Values from experiment

- ReO3 (300 K): resistivity (measured) 10 μΩ cm
- Ti2AlN (211 MAX phase, sample a, residual resistivity ratio 8.5, 300 K): resistivity (measured) 25 μΩ cm
- Al (microbolometer material, 300 K): resistivity (measured) 3 μΩ cm
- Ta (293 K): resistivity (measured) 14.1 μΩ cm
- Na (bcc): resistivity (measured) 4.75 μΩ cm
- Mn (β, ideal resistivity, impurity part subtracted, 273.15 K): resistivity (measured) 91 μΩ cm
- Fe (293 K): resistivity (measured) 9.7 μΩ cm
- W (80 K): resistivity (measured) 0.6 μΩ cm
- Na (298 K): resistivity (measured) 4.55 μΩ cm
- Ag (99%+ purity, 293 K): resistivity (measured) 1.6 μΩ cm
- NbSi2: resistivity (measured) 24.5 μΩ cm
- Au (polycrystal, wrought, 99.99% pure): resistivity (measured) 2.3 μΩ cm